Ca2.8Na0.4K0.1Al6.4Si17.7O48(H2O)15.7 (epistilbite, natural mineral, Yugawara) | measured | unit cell a = 9.096 Å, b = 17.761 Å, c = 10.236 Å
SrBiSe3 | measured | unit cell a = 33.55 Å, b = 15.76 Å, c = 4.26 Å
Ca0.997Mg0.273Fe0.676Mn0.054(CO3)2 (R-3, ankerite) | measured | unit cell a = 4.831 Å, c = 16.166 Å
KNO3 (R-3m, β, trigonal) | measured | unit cell a = 5.425 Å, c = 9.836 Å
ZnF2 (P42/mnm, rutile) | measured | unit cell a = 4.703 Å, c = 3.134 Å
Ca4(Si3O9)(OH)2 (foshagite) | measured | unit cell a = 10.32 Å, b = 7.36 Å, c = 7.04 Å
LiF (Fm-3m, NaCl structure) | measured | unit cell a = 4.01 Å
CoVSb (F-43m, half-Heusler) | measured | unit cell a = 5.8 Å
Li2FeSiO4 (Pmn2_1) | measured | unit cell a = 6.26 Å, b = 5.32 Å
FeAsS (arsenopyrite type, 298 K) | measured | unit cell b = 5.724 Å
LaAlO3 (rhombohedral, hexagonal axes) | measured | unit cell a = 5.364 Å, c = 13.11 Å
BaAl3(PO4)(PO3OH)(OH)6 (gorceixite) | measured | unit cell a = 12.217 Å, b = 7.056 Å, c = 7.061 Å
EuBr3 (PuBr3 type) | measured | unit cell a = 4.019 Å
Fe (Fm-3m, γ, fcc, 1273 K) | measured | unit cell a = 3.652 Å
AgTlPbAs2S5 (hatchite, triclinic) | measured | unit cell b = 7.84 Å
Mo2Tc3 (Pm-3n, Cr3Si type) | measured | unit cell a = 4.934 Å
KBr (Fm-3m, powder, rock-salt) | measured | unit cell a = 6.58 Å
Tl (α, hP2, 298 K) | measured | unit cell a = 3.456 Å, c = 5.526 Å
N (P63/mmc, β, below -210.00 °C) | measured | unit cell a = 4.05 Å, c = 6.604 Å
Pd2Si (P-62m, hexagonal, large cell) | measured | unit cell a = 13.055 Å, c = 27.49 Å
ThOS (P4/nmm, PbFCl type) | measured | unit cell a = 3.963 Å, c = 6.746 Å
K2SO4 (P63/mmc, α, 1073 K) | measured | unit cell a = 5.947 Å, c = 8.375 Å
Zr2Rh (I4/mcm, CuAl2 type) | measured | unit cell a = 6.494 Å, c = 5.606 Å
Cu3Mg2Si (P63/mmc, MgZn2 type (C14), low-temperature form) | measured | unit cell a = 5.014 Å, c = 7.889 Å
NaHSi2O5(H2O)3 (kanemite, orthorhombic, synthetic, Pbcn setting) | measured | unit cell a = 4.946 Å, b = 20.51 Å, c = 7.277 Å
Am2O3 (body-centred cubic) | measured | unit cell a = 11.03 Å
TaC0.5 (β, hexagonal) | measured | unit cell a = 3.104 Å, c = 4.941 Å
KAlFe(CN)6 (Fm-3m, powder, Prussian blue analogue, face-centred cubic, composition inferred, not analysed) | measured | unit cell a = 10.18 Å
SiS2 (C42 type) | measured | unit cell a = 5.61 Å, b = 5.54 Å, c = 9.57 Å
FePO4(H2O)2 (phosphosiderite) | measured | unit cell a = 5.3 Å, b = 9.79 Å, c = 8.67 Å
RuSr1.5Ca0.5PbCu2O8 (polycrystal, 1212 type, tetragonal, oxygen-deficient (8-delta), annealed at 850 C, 5% SrRuO3 impurity) | measured | unit cell a = 3.91 Å, c = 11.74 Å
TmFeZn10O13 (P63/mmc, (1,10)-type) | measured | unit cell a = 3.285 Å, c = 63.74 Å